Experimental results

ZnS (polycrystal, CVD standard grade) by measurement -> Young's modulus 74.5 GPa